Laboratory data

In the laboratory, Na9Sm(Si2Se6)2 (monoclinic, 173 K) shows a monoclinic angle β of 107.18 °.
In the laboratory, Al2Si4O10(OH)2 (pyrophyllite, 2M1 mica) shows a monoclinic angle β of 99.92 °.
According to lab measurements, Na2MoTe4O12 has a monoclinic angle β of 104.38 °.
In the laboratory, BaSO3 (monoclinic) shows a monoclinic angle β of 106.3 °.